Experiment gives CdCl2 (R-3m, CdCl2 type) a unit cell of a = 3.845 Å, c = 17.457 Å. Experiment gives Cd3(AsO4)2 (graftonite structure) a unit cell of a = 9.285 Å, b = 11.936 Å, c = 6.599 Å. Experiments find that Ga3K (in alloy with 20 at% K) has a unit cell of a = 6.271 Å, c = 14.81 Å. Experiment gives SrGa2S4 (orthorhombic) a unit cell of a = 20.84 Å, b = 20.49 Å, c = 12.21 Å. Experiment gives Rb0.5V2F6 (hexagonal tungsten bronze type) a unit cell of a = 7.4 Å, c = 7.55 Å. Experiment gives KAg(CN)2 (F5_10) a unit cell of a = 7.39 Å, c = 17.58 Å. Experiments find that BaYb2Se4 (CaFe2O4 type) has a unit cell of a = 12.6 Å, b = 14.87 Å, c = 4.13 Å. Experiment gives FePSe (arsenopyrite type, 298 K) a unit cell of b = 5.74 Å. Experiments find that S (powder, phase III of Geller (pressure-induced, quenched), quenched from high pressure; tentative monoclinic indexing, 298 K) has a unit cell of a = 6.299 Å, b = 7.24 Å, c = 5.673 Å. Experiments find that WO3 (triclinic) has a unit cell of c = 7.678 Å. Experiments find that Cs2AgDyCl6 (Fm-3m, elpasolite (cubic K2NaAlF6 type)) has a unit cell of a = 10.712 Å. Experiment gives Na2Mn2Fe(PO4)3 (alluaudite type) a unit cell of a = 12.049 Å, b = 12.624 Å, c = 6.507 Å. Experiments find that Bi2Sr2Ca2Cu3O10 (ceramic, 2223, Pb partly substituted for Bi, 298 K) has a unit cell of a = 3.822 Å, c = 37.04 Å. Experiments find that NbO (298 K) has a unit cell of a = 4.211 Å. Experiment gives GaPO4(H2O)2 (monoclinic) a unit cell of a = 9.77 Å, b = 9.64 Å, c = 9.68 Å. Experiments find that Ca5(PO4)3Cl (chlorapatite, monoclinic) has a unit cell of a = 19.21 Å, b = 6.785 Å, c = 9.605 Å. Experiments find that SrThO3 (monoclinic distorted perovskite) has a unit cell of a = 6.319 Å, b = 3.24 Å, c = 4.928 Å. Experiments find that ZnSO3(H2O)2 (monoclinic) has a unit cell of a = 6.421 Å, b = 8.524 Å, c = 7.574 Å. Experiments find that AgI (α, body-centred cubic anion lattice, 419 K) has a unit cell of a = 5.058 Å. Experiment gives Mn11Si19 (Nowotny chimney ladder, tetragonal) a unit cell of a = 5.52 Å. Experiment gives Na1.5Mg2Al5.5Si30.5O72(H2O)18 (ferrierite) a unit cell of a = 19.16 Å, b = 14.13 Å, c = 7.49 Å. Experiments find that La0.65Nd0.35Ni3.55Co0.75Mn0.4Al0.3 has a unit cell of a = 5.032 Å, c = 4.021 Å. Experiments find that Zn(CN)2 (P-43m) has a unit cell of a = 5.905 Å. Experiment gives SiC (α, hexagonal) a unit cell of a = 3.082 Å. Experiment gives CoAl2O4 (Fd-3m, spinel) a unit cell of a = 8.105 Å. Experiment gives NaTl2Co(NO2)6 (J2_1 or related cubic structure) a unit cell of a = 10.27 Å. Experiment gives KNaSiF6 (heklaite) a unit cell of a = 9.339 Å, b = 5.503 Å, c = 9.796 Å. Experiments find that Pr (Im-3m, β (bcc), high-temperature phase, stable above 798 C) has a unit cell of a = 4.13 Å. Experiment gives MoS2 (P63/mmc, 2H-MoS2 type) a unit cell of a = 3.162 Å. Experiments find that ZnBi2O6 (P42/mnm, trirutile) has a unit cell of a = 4.841 Å, c = 9.751 Å. Experiment gives AlPO4(H2O)2 (metavariscite, monoclinic, axis setting with a shortest) a unit cell of a = 5.178 Å. Experiment gives NaAl11O17 (β-Al2O3) a unit cell of a = 5.58 Å, c = 22.45 Å.